Laboratory data

Q: What effective paramagnetic moment has been measured for Mn0.059(Cu0.57Zr0.43)0.941 (amorphous, Curie-Weiss fit with temperature-independent term, for Mn)?
A: 1.6 μB.

Task: give the experimental result for YbCo2Zn19.52Cd0.48 (for Yb, along [111], 100 to 300 K).
Answer: effective paramagnetic moment 4.5 μB

Task: give the experimental result for FeSO4(H2O)7 (from Curie constant, for Fe).
Answer: effective paramagnetic moment 5.3 μB

Task: give the experimental result for Ho (for Ho).
Answer: effective paramagnetic moment 11 μB

Q: What effective paramagnetic moment has been measured for Ce2(SO4)3(H2O)8 (for Ce)?
A: 2.4 μB.

Q: What effective paramagnetic moment has been measured for CsMg0.99Co0.01Cl3 (fit below 160 K, for Co, along c)?
A: 6.5 μB.

Task: give the experimental result for Er0.7Pr0.3 (polycrystal, average per rare-earth atom).
Answer: effective paramagnetic moment 8.1 μB

Q: What effective paramagnetic moment has been measured for TbPt2Si2 (for Tb)?
A: 9.6 μB.

Q: What effective paramagnetic moment has been measured for SmNiSn (Pnma, TiNiSi type, for Sm)?
A: 1.4 μB.

Task: give the experimental result for EuZn5 (P6/mmm, CaCu5 type, for Eu).
Answer: effective paramagnetic moment 8.1 μB

Task: give the experimental result for Ni (for Ni, 773 to 1123 K).
Answer: effective paramagnetic moment 1.6 μB

Q: What effective paramagnetic moment has been measured for FeSiF6(H2O)6 (for Fe, 298 K)?
A: 5.2 μB.